Measured properties

formula & method & superconducting temperature [K] \\
\hline
LuBa2Cu3O6.85 (film, oxygen deficiency delta 0.15-0.20, optimized oxygen content) & experiment & 90 \\
H0.33Nb0.67 (cubic, bcc) & experiment & 7.28 \\
YBa2Cu3O6.97 & experiment & 92.5 \\
La1.83Sr0.17CuO4 (approximate, maximum at optimal hole doping) & experiment & 40 \\